Laboratory data

## Li2SO4(H2O) (component eps22, 298 K)
Experimental results
static permittivity: 10.3

## Si3N4 (amorphous, film, vapor-phase deposited film)
Experimental results
static permittivity: 7.6